Values from experiment

compound & method & cohesive energy [kJ/mol] \\
\hline
Ti (enthalpy of atomisation at 298 K, 298 K) & experiment & 473 \\
C (atomisation enthalpy at 298 K, from standard state, 298 K) & experiment & 716.67 \\
Sb (standard enthalpy of atomization) & experiment & 262 \\
W (sublimation enthalpy to gas) & experiment & 845 \\
U (atomisation enthalpy at 298 K, 298 K) & experiment & 533 \\
W (standard enthalpy of atomisation) & experiment & 851 \\
Se (atomization enthalpy at 298 K, not 0 K, 298 K) & experiment & 227.2 \\
Bi (enthalpy of atomisation of the solid metal) & experiment & 207 \\
Sb (standard enthalpy of atomization at 25 C, most stable form, 298 K) & experiment & 254 \\
Cu (atomisation enthalpy at 298.15 K, 298.15 K) & experiment & 338 \\
Li (standard sublimation enthalpy, 298 K) & experiment & 159.3 \\
Pr (hexagonal) & experiment & 372.63 \\
Pb (atomisation enthalpy at 298.15 K, 298.15 K) & experiment & 196 \\
Pt (sublimation enthalpy) & experiment & 565.6 \\
Cs (sublimation enthalpy to monatomic gas at 298 K, 298 K) & experiment & 77 \\
C (standard enthalpy of atomisation from standard state, not 0 K) & experiment & 716.67 \\
Sn (white tin, tetragonal, standard enthalpy of atomisation) & experiment & 301.2 \\
Pd (standard enthalpy of atomization, 298 K) & experiment & 390 \\
La (standard enthalpy of atomisation from the element's standard state, not 0 K energy) & experiment & 430 \\
Co (enthalpy of atomization from standard state, 298 K) & experiment & 426 \\
As (enthalpy of formation of gaseous atoms at 298 K, 298 K) & experiment & 301.8 \\
Be (atomisation enthalpy from standard state) & experiment & 324.3 \\
Dy (P63/mmc, hcp) & experiment & 297.26 \\
Yb (enthalpy of atomization) & experiment & 152 \\
Sn (heat of atomisation) & experiment & 302.1 \\
Cd (sublimation enthalpy at 298 K, 298 K) & experiment & 111.8 \\
SnO (standard enthalpy of atomisation at 298 K, 298 K) & experiment & 837.1 \\
P (enthalpy of atomization at 298.15 K, 298.15 K) & experiment & 314.6 \\
Li (enthalpy of atomisation) & experiment & 159.37 \\
Sc (P63/mmc, hcp, α, heat of sublimation at 298 K, 298 K) & experiment & 377.8 \\
Co (enthalpy of atomization) & experiment & 424.7 \\
P (P4 (white), enthalpy of atomisation) & experiment & 314.64 \\